Laboratory data

compound & method & unit cell \\
\hline
YbB12 (Fm-3m, UB12 type) & experiment & a = 7.471 Å \\
Cu2NiGeSe4 (tetragonal) & experiment & a = 5.581 Å, c = 5.5 Å \\
Nd0.9Y0.1MnO3 (polycrystal, orthorhombic perovskite, Pbnm, 300 K) & experiment & a = 5.401 Å, b = 5.854 Å, c = 7.528 Å \\
ZnCr2O4 (Fd-3m, spinel) & experiment & a = 8.321 Å \\
Bi25FeO40 (cubic) & experiment & a = 10.181 Å \\
Sr2GaMnO5 (brownmillerite, Imma setting) & experiment & a = 5.354 Å, b = 16.226 Å, c = 5.489 Å \\
ErMnO3 (P63cm, hexagonal, LuMnO3 type, cooled from 1100 °C, 298 K) & experiment & a = 6.115 Å, c = 11.41 Å \\
Cu(N3)2 & experiment & a = 9.084 Å, b = 13.45 Å, c = 3.079 Å \\
NiSn (P63/mmc, NiAs type) & experiment & a = 4.08 Å, c = 5.17 Å \\
Li1.25Al0.25Mn1.5O4 (spinel) & experiment & a = 8.15 Å \\
K0.96Na0.04AlSi3O8 (microcline, triclinic, C-centred cell, 295 K) & experiment & a = 8.573 Å, b = 12.963 Å, c = 7.223 Å \\
Ca6Si6O17(OH)2 (xonotlite, P2/c setting) & experiment & a = 7.04 Å, b = 7.33 Å \\
(CuCl)LaNb2O6F (P4/mmm, powder, average tetragonal cell) & experiment & a = 3.871 Å, c = 11.863 Å \\
La2Te3 (I-43d, Th3P4-defect structure) & experiment & a = 9.619 Å \\
CuNi2Sn (Fm-3m, D0_3) & experiment & a = 5.934 Å \\
HoCo12B6 (R-3m, SrNi12B6 type, 298 K) & experiment & a = 9.449 Å \\
CrO3 (orthorhombic) & experiment & a = 5.743 Å \\
Ge0.25Pt0.75O2 (powder, orthorhombic CaCl2 type) & experiment & a = 4.437 Å, b = 4.546 Å, c = 3.069 Å \\
ErCo2B2C (298 K) & experiment & a = 3.484 Å, c = 10.59 Å \\
Gd2(SO4)3 (β, monoclinic, B2/b setting, unique axis c) & experiment & a = 21.31 Å, b = 6.798 Å, c = 6.608 Å \\
MgCO3 (R-3c, magnesite, hydrothermal synthetic crystal) & experiment & a = 4.637 Å, c = 15.023 Å \\
Pb5(SiO4)(VO4)(PO4) (apatite) & experiment & a = 9.88 Å, c = 7.33 Å \\
LiFe0.5Ti0.5O2 (LiFeO2 structure) & experiment & a = 4.137 Å \\
GaP (F-43m, zincblende, 900 K) & experiment & a = 5.47 Å \\
WP (MnP type) & experiment & a = 6.223 Å, b = 5.726 Å, c = 3.238 Å \\
Er2Ti2O7 (Fd-3m) & experiment & a = 10.087 Å \\
Pa (body-centred tetragonal) & experiment & a = 3.926 Å \\
Zr5Ge3 (P63/mcm, D8_8) & experiment & a = 8.01 Å \\
RbReO4 (I41/a, scheelite type) & experiment & a = 5.8 Å, c = 13.17 Å \\
NaBH4 (cubic) & experiment & a = 6.137 Å \\
Na7Ca0.9(CO3)1.4(H2O)2.1Si6Al6O24 (P63, cancrinite) & experiment & a = 12.635 Å, c = 5.115 Å \\
ZrF4(H2O) (I-42d) & experiment & a = 7.724 Å, c = 11.678 Å \\